In the laboratory, SiC (P63mc, 6H, at above 2500 C, for Cu) shows a solid solubility of 1.2e+17 per cm³. According to lab measurements, SiC (for Al, 2573 K) has a solid solubility of 1.1e+21 per cm³. According to lab measurements, SiC (film, (0001) face, epitaxial growth on (0001) face, for Al, 2573 K) has a solid solubility of 1.1e+21 per cm³. In the laboratory, Si (at the melting point, approximate, for O) shows a solid solubility of 2e+18 per cm³. In the laboratory, SiC (solubility limit, for Sn) shows a solid solubility of 1e+16 per cm³. According to lab measurements, Ge (maximum, for He, 1210 K) has a solid solubility of 6.5e+12 per cm³. In the laboratory, SiC (P63mc, 6H, maximum, approximate, for V) shows a solid solubility of 4e+17 per cm³. According to lab measurements, CdTe (stoichiometry not fixed, for Cu, 583 K) has a solid solubility of 3e+18 per cm³. In the laboratory, InAs (Zn and Se together, Zn/Se = 1:1, for Zn+Se, 1073 K) shows a solid solubility of 7.6e+20 per cm³. In the laboratory, SiC (P63mc, (0001) face, 6H, carbon face, for N, 2498 K) shows a solid solubility of 3e+20 per cm³. In the laboratory, Ge (maximum, for Sn, 505 to 673 K) shows a solid solubility of 5e+20 per cm³. According to lab measurements, Si (for B, 1373 K) has a solid solubility of 2.2e+20 per cm³. In the laboratory, Ge (maximum, for In) shows a solid solubility of 3.9e+18 per cm³. According to lab measurements, Si (for P, 1173 K) has a solid solubility of 6e+20 per cm³. According to lab measurements, Si (for Fe) has a solid solubility of 3e+16 per cm³. According to lab measurements, SiC (P63mc, 6H, maximum, above 2500 C, for Al) has a solid solubility of 2e+21 per cm³. According to lab measurements, Si (for B, 1473 K) has a solid solubility of 3.3e+20 per cm³. According to lab measurements, Si (at the melting point, approximate, for O) has a solid solubility of 1e+18 per cm³. According to lab measurements, Si (for Ga, 1339 K) has a solid solubility of 3.1e+19 per cm³. According to lab measurements, GaP ((111)-oriented crystal, for Au, 1573 K) has a solid solubility of 1e+16 per cm³. According to lab measurements, GaAs (maximum, p-type doping, for Be) has a solid solubility of 5e+19 per cm³. According to lab measurements, GaAs (for Cr, 1073 K) has a solid solubility of 3e+16 per cm³. In the laboratory, Si (maximum, for Sn, 1473 K) shows a solid solubility of 5.5e+19 per cm³. According to lab measurements, Si (for Pt, 1023 K) has a solid solubility of 3.5e+14 per cm³.